Table 1. Forbidden gap of some solids
Material	Eg (eV)
CeNi	0
nickel(II) chromite	1.8